composition, source, quadrupole splitting [mm/s]
"CaZrNbFeO7 (polycrystal, zirconolite, octahedral Fe site, for Fe, 298 K)", measured, 0.78
"CsFeF3 (second of two Fe sites, for Fe, 298 K)", measured, 0.47
"Na4Fe(CN)5NO2 (for Fe, 298 K)", measured, 0.854
"FeS2 (Pa-3, pyrite, pyrite grains in coal fraction, for Fe, 298 K)", measured, 0.63
"Fe0.921C0.079 (martensite, Fe nearest neighbour to octahedral C, for Fe, 77 K)", measured, 0.1
"Yb5Fe2B6 (Fe1 6c site, for Fe, 80 K)", measured, 0.12
"Fe6(OH)12SO4 (green rust GR2, Fe(III) doublet D3, for Fe, 78 K)", measured, 0.44
"Te85.5Ga13.0Sn1.5 (amorphous, mean of fitted distribution, second (distorted tetrahedral) Sn site, rapidly quenched, for Sn, 77 K)", measured, 0.67